Values from experiment

| formula | unit cell, measured |
|---|---|
| BaCeSn2S6 (orthorhombic) | a = 4.066 Å, b = 19.859 Å, c = 11.873 Å |
| K2BeC60 (fcc, nominal composition, KCl by-product present) | a = 14.268 Å |
| Pb4(OH)4(S2O3)2 (finescreekite, orthorhombic) | a = 8.233 Å, b = 10.731 Å, c = 14.826 Å |
| Na3KAl4Si4O16 (P63, nepheline, hexagonal, rounded value for solid solution range) | a = 10 Å, c = 8.4 Å |